compound & method & activation energy of diffusion [kJ/mol] \\
\hline
LiNbO3 (into Z-cut crystal, for Er, along c, 1273 to 1373 K) & experiment & 210 \\
Pu (polycrystal, ε, for Pu, 773 to 895 K) & experiment & 78 \\
Al (for Mg, 667 to 928 K) & experiment & 130 \\
Fe (δ, for Fe) & experiment & 238 \\
Ti (β, low-temperature term of two-exponential fit, for Co, 1200 to 1900 K) & experiment & 130 \\
Al2O3 (for O) & experiment & 615 \\
MgO (polycrystal, tracer, sintered, pO2 40 torr, for O, 1323 to 1711 K) & experiment & 252 \\
CaCO3 (R-3c, calcite, in CO2, for C, 823 to 1023 K) & experiment & 368 \\
Ag0.4718Mg0.5282 (polycrystal, for Ag, 773 to 973 K) & experiment & 154 \\
Zn (for Ag, in the basal plane, 544 to 686 K) & experiment & 115 \\
Cr2O3 (R-3c, eskolaite, nominally dry, for O) & experiment & 423 \\
Ti (P63/mmc, α (hcp), for C) & experiment & 182 \\
Zr0.99Sn0.01 (for Zr, 1013 to 1100 K) & experiment & 260 \\
Fe (γ, for Fe, 1337 to 1668 K) & experiment & 270 \\
Ti (alpha, for Cr, along c, 875 to 1123 K) & experiment & 166 \\
Cu (representative literature value, for Cu) & experiment & 193 \\